Measured properties

composition & method & unit cell \\
\hline
Ba(OH)I (PbCl2 type (C23)) & experiment & a = 8.029 Å, b = 4.496 Å, c = 11.02 Å \\
NH4HgCl(SCN)2 & experiment & a = 7.088 Å, b = 19.986 Å, c = 5.958 Å \\
NH4AlF4 (H0_8 type) & experiment & a = 3.6 Å, c = 6.36 Å \\
TiO2 (I41/amd, powder, anatase, doped with 0.7% V) & experiment & a = 3.784 Å, c = 9.509 Å \\
Ru2Ge3 (orthorhombic Ru2Ge3 type) & experiment & b = 9.24 Å \\
Na3PS4 (P-421c, tetragonal) & experiment & a = 6.952 Å, c = 7.076 Å \\
U3Si (I4/mcm, D0c type) & experiment & a = 6.029 Å, c = 8.687 Å \\
Ti0.971W0.029 (α″ martensite (orthorhombic), metastable, quenched) & experiment & c = 4.669 Å \\
In2Mo6Te6 (P63/m) & experiment & c = 4.591 Å \\
Mg1.4Fe1.4Sb0.2O4 (Fd-3m, polycrystal, spinel) & experiment & a = 8.441 Å \\
ZnAl2S4 (P63mc, wurtzite) & experiment & c = 6.14 Å \\
Fe2(SO4)3(H2O)9 (paracoquimbite, hexagonal axes) & experiment & a = 10.92 Å, c = 51.25 Å \\